Experimental results

## Pt0.8234Ru0.1766
Measured results
melting point: 1830 °C

## Cu2FeSnSe4 (incongruent)
Measured results
melting point: 678 °C

## Fe3Nb2
Measured results
melting point: 1660 °C

## Mo2C
Measured results
melting point: 2620 °C

## Na2Ti3O7 (monoclinic)
Measured results
melting point: 1130 °C

## Zr
Measured results
melting point: 1860 °C

## TbPO4
Measured results
melting point: 2150 °C

## GaSb
Measured results
melting point: 705 °C

## Fe2Cl6(H2O)7 (congruent, hydrate in the salt-water system)
Measured results
melting point: 32 °C

## AuSb2 (incongruent)
Measured results
melting point: 458 °C

## TaB
Measured results
melting point: 3090 °C

## SnSbBiS4 (hexagonal, incongruent)
Measured results
melting point: 627 °C

## Pb2(SO4)O (lanarkite)
Measured results
melting point: 977 °C

## NiO (cubic)
Measured results
melting point: 1960 °C

## Na2S (in vacuum)
Measured results
melting point: 1180 °C

## YS
Measured results
melting point: 2040 °C

## ThAl2 (congruent)
Measured results
melting point: 1600 °C

## LaNi
Measured results
melting point: 685 °C

## Sm2O3 (freezing point)
Measured results
melting point: 2270 °C

## Al (polycrystal, 99.5% Al)
Measured results
melting point: 658 °C

## U0.8Pu0.2O2 (solidus temperature)
Measured results
melting point: 2730 °C

## B
Measured results
melting point: 2080 °C

## Mo
Measured results
melting point: 2630 °C

## SmI3
Measured results
melting point: 816 °C